Values from experiment

- SiO2: melting point (measured) 1750 °C
- TlMnBr3 (incongruent): melting point (measured) 439 °C
- K2HPO4(H2O)3: melting point (measured) 48 °C
- Ca2B2O5: melting point (measured) 1280 °C